{"formula": "Tm (antiphase domain structure, four spins up and three down along c)", "source": "lab-measured", "magnetic order": "ferrimagnetic"}
{"formula": "K6Eu2Zn5Ge41 (type-I clathrate)", "source": "lab-measured", "magnetic order": "ferromagnetic"}
{"formula": "PrMnO3 (Pnma, orthorhombic perovskite, GdFeO3 type, A-type, slight spin canting with weak ferromagnetism)", "source": "lab-measured", "magnetic order": "antiferromagnetic"}
{"formula": "Tb2Rh3Si5", "source": "lab-measured", "magnetic order": "antiferromagnetic"}
{"formula": "Fe2O3 (powder, γ, inverse spinel)", "source": "lab-measured", "magnetic order": "ferrimagnetic"}
{"formula": "CsO2 (very probable)", "source": "lab-measured", "magnetic order": "antiferromagnetic"}
{"formula": "Pt3Co (Pm-3m, L12, ordered)", "source": "lab-measured", "magnetic order": "ferromagnetic"}
{"formula": "UNiSi2 (Cmcm, CeNiSi2 type, nearly localized moments)", "source": "lab-measured", "magnetic order": "ferromagnetic"}